Reported measurements

[measured] Mg2SiO4 (Pnma, forsterite (olivine), adiabatic, average of single-crystal data): bulk modulus = 128.7 GPa